Reported measurements

## NiAl (lattice diffusion, for Ni)
Experimental results
activation energy of diffusion: 3.1 eV

## Cu (for H)
Experimental results
activation energy of diffusion: 0.43364 eV

## Ti (Im-3m, β, above about 1200 C, for Co)
Experimental results
activation energy of diffusion: 2.6582 eV

## LiFePO4 (chemical diffusion, nominally pure, for Li, along b)
Experimental results
activation energy of diffusion: 0.7 eV

## CaMgSi2O6 (diopside, exchange with CO-CO2 at 0.1 MPa, for O, along c, 1377 to 1524 K)
Experimental results
activation energy of diffusion: 4.7365 eV

## GaAs (for Cd, 1073 to 1373 K)
Experimental results
activation energy of diffusion: 2.2 eV

## Al2O3 (self-diffusion, annealed in air, for Al, 1943 to 2173 K)
Experimental results
activation energy of diffusion: 4.9435 eV

## SiO2 (amorphous, Type II vitreous silica, for Na, 523 to 873 K)
Experimental results
activation energy of diffusion: 1.17 eV

## Si (enhanced effective diffusion, high P concentration, 37.5 wt% P2O5 spin-on source, for P, 1273 to 1473 K)
Experimental results
activation energy of diffusion: 3.4 eV

## ZnFe2O4 (for Zn)
Experimental results
activation energy of diffusion: 3.7 eV

## Ge (for As)
Experimental results
activation energy of diffusion: 2.51 eV

## ZrO1.994 (for O, 973 to 1273 K)
Experimental results
activation energy of diffusion: 1.34 eV

## Pd (for T)
Experimental results
activation energy of diffusion: 0.185 eV

## Bi2O3 (doped with 1% CdO, high-temperature range, for Bi)
Experimental results
activation energy of diffusion: 2.49 eV

## Sn (tetragonal, for Au, in the basal plane)
Experimental results
activation energy of diffusion: 0.768 eV

## NiAl2O4 (spinel, for Fe)
Experimental results
activation energy of diffusion: 3.56 eV

## Fe (bcc, dilute limit, for D)
Experimental results
activation energy of diffusion: 0.063 eV

## Al (for Zn)
Experimental results
activation energy of diffusion: 1.2064 eV

## CdTe (at saturated Cd pressure, for Sn)
Experimental results
activation energy of diffusion: 0.38 eV

## Au (lattice self-diffusion, for Au)
Experimental results
activation energy of diffusion: 1.76 eV

## Pd (for D)
Experimental results
activation energy of diffusion: 0.20625 eV

## Al2O3 (lattice diffusion, for O)
Experimental results
activation energy of diffusion: 6.5813 eV

## Au (low-temperature self-diffusion, approximate, for Au)
Experimental results
activation energy of diffusion: 1.75 eV

## LiGa (β, Li+ hopping, from 71Ga relaxation above 200 K, BPP model, for Li)
Experimental results
activation energy of diffusion: 0.09 eV

## Ni (for H)
Experimental results
activation energy of diffusion: 0.4163 eV

## SiO2 (amorphous, for H+)
Experimental results
activation energy of diffusion: 0.73 eV

## PbCl2 (for Cl)
Experimental results
activation energy of diffusion: 0.47701 eV

## TiC0.97 (for C, 1773 to 2973 K)
Experimental results
activation energy of diffusion: 4.1 eV

## Si (interstitial oxygen, best fit to data from 330 C to melting point, for O)
Experimental results
activation energy of diffusion: 2.54 eV

## SiO2 (amorphous, film, for H2)
Experimental results
activation energy of diffusion: 0.446 eV

## Hg0.8Cd0.2Te (for Au, 473 to 773 K)
Experimental results
activation energy of diffusion: 0.4 eV

## KBr (heated in Tl metal vapor, for Tl, 793 to 973 K)
Experimental results
activation energy of diffusion: 1.98 eV